Measured properties

composition, source, thermal conductivity [W/(m K)]
"Mn (nominally 99% pure, 150 K)", experimental, 6.65
Zr0.5Hf0.5NiSn0.98Bi0.02 (300 K), experimental, 7.4